Measured properties

Q: What density has been measured for Au (given as specific gravity, 293 K)?
A: 19 g/cm³.

Q: What density has been measured for Li2CO3 (C2/c, zabuyelite, calculated from X-ray cell)?
A: 2.1 g/cm³.

Task: give the experimental result for Ga2PbGeSe6 (orthorhombic, calculated from X-ray cell).
Answer: density 5.5 g/cm³

Task: give the experimental result for MnO(OH) (feitknechtite (β), calculated from X-ray cell).
Answer: density 3.8 g/cm³

Task: give the experimental result for CuEr3.33Pb1.5S7 (monoclinic, calculated from X-ray cell).
Answer: density 6.4 g/cm³

Task: give the experimental result for Y2O3 (293 K).
Answer: density 5 g/cm³

Task: give the experimental result for Na3Nd(PO4)2 (Pca21, orthorhombic).
Answer: density 3.9 g/cm³

Q: What density has been measured for K2S6O6 (triclinic)?
A: 2.1 g/cm³.